composition	unit cell (experimental)
MnMoO4 (MnMoO4 II (high-pressure, monoclinic), quenched to ambient conditions)	b = 5.753 Å
KMn(BeF3)3 (P-6c2, powder, benitoite type)	a = 6.661 Å, c = 9.761 Å
KNbO3 (orthorhombic)	a = 5.695 Å, b = 5.721 Å, c = 3.973 Å
Gd (Im-3m, β, bcc, high-temperature phase, above 1260 C)	a = 4.05 Å
Mn2Al4Si5O18 (Mn-indialite, beryl type)	a = 9.925 Å, c = 9.297 Å
BaSnO3 (cubic perovskite)	a = 4.119 Å
Tm5Ir4Ge10 (P4/mbm, Sc5Co4Si10 type)	a = 12.846 Å, c = 4.267 Å
Cd2Nb2O7 (cubic, romeite type)	a = 10.372 Å
Cu2S (high-digenite, I, cubic, 738 K)	a = 5.725 Å
Mg2Cu (Cb (Mg2Cu type))	a = 5.284 Å, b = 9.07 Å, c = 18.25 Å
Eu6Ga2P6 (orthorhombic)	a = 18.543 Å, b = 6.335 Å, c = 12.276 Å
KNa2ErSi8O19(H2O)5 (AV-9)	a = 23.951 Å, b = 14.013 Å, c = 6.55 Å
LiCoO2 (R-3m, powder, layered α-NaFeO2 type (HT), hydrothermally synthesised)	a = 2.816 Å, c = 14.05 Å
FeOOH (lepidocrocite, γ)	a = 3.87 Å, b = 12.52 Å, c = 3.07 Å
BePd (Pm-3m, CsCl type)	a = 2.813 Å
CsCdSmSe3 (orthorhombic, 153 K)	a = 4.3 Å, b = 15.779 Å, c = 11.201 Å
NpF4 (monoclinic)	a = 12.67 Å, b = 10.62 Å, c = 8.31 Å
Hf5Si4 (P41212, Zr5Si4 type)	a = 7.039 Å, c = 12.83 Å
Lu2Ni17	a = 8.21 Å, c = 7.995 Å
ZnMoO4 (powder, β)	a = 4.699 Å, b = 5.749 Å, c = 4.904 Å
Sr2MnGaO5.13 (powder, brownmillerite-type)	a = 5.37 Å, b = 16.24 Å, c = 5.498 Å
Ti2Cu3 (P4/nmm, Ti2Cu3 type)	a = 3.137 Å
Cu2.6GeCo4Sn12S32 (cubic)	a = 10.165 Å
Ni3P (I-4, powder, Ni3P type, 298 K)	c = 4.388 Å